Experimental results

Measurements on Sr4V3O10 (powder, sample contained impurity phases) yield a unit cell of a = 3.84 Å, c = 27.9 Å.
By experiment, one obtains for CeAl4 (orthorhombic, α-La3Al11 type) a unit cell of a = 4.395 Å, b = 13.025 Å, c = 10.092 Å.
By experiment, one obtains for GaSb (F-43m, zincblende, 298 K) a unit cell of a = 6.092 Å.
Measurements on Tb(OH)2Cl (1s monoclinic) yield a unit cell of a = 6.15 Å.
By experiment, one obtains for B (γ-B28, quenched to ambient from high pressure synthesis) a unit cell of a = 5.054 Å, b = 5.62 Å, c = 6.987 Å.
By experiment, one obtains for ZrSiS (tetragonal) a unit cell of a = 3.55 Å.
Measurements on Rb4Cu16I7Cl13 (cubic) yield a unit cell of a = 10.02 Å.
Measurements on Al4SiC4 (8H) yield a unit cell of a = 3.277 Å, c = 21.676 Å.
By experiment, one obtains for NiAsS (F1 type, cubic) a unit cell of a = 5.69 Å.
By experiment, one obtains for Ti2Ga (P63/mmc, B8_2) a unit cell of a = 4.51 Å, c = 5.5 Å.
By experiment, one obtains for Ga (orthorhombic) a unit cell of a = 4.519 Å, b = 7.658 Å, c = 4.526 Å.
Measurements on Si2N2O (orthorhombic) yield a unit cell of a = 8.843 Å, b = 5.473 Å, c = 4.835 Å.